Q: What work function has been measured for Pt ((110) face)?
A: 5.53 eV.

Q: What work function has been measured for Sr (relatively uncertain value)?
A: 2.59 eV.

Task: give the experimental result for Fe (Im-3m, (100) face, bcc).
Answer: work function 4.67 eV

Task: give the experimental result for SrRuO3.
Answer: work function 4.95 eV

Task: give the experimental result for U (bcc, 1043 to 1065 K).
Answer: work function 3.39 eV

Q: What work function has been measured for ZnO ((0001) face, UHV cleaved)?
A: 4.25 eV.

Task: give the experimental result for Au ((110) face).
Answer: work function 5.2 eV

Task: give the experimental result for Ta (Im-3m, body-centered cubic).
Answer: work function 4.12 eV